{"formula": "ZnGeAs2 (I-42d, chalcopyrite, direct, undoped, 300 K)", "source": "experimental", "band gap [eV]": 1.05}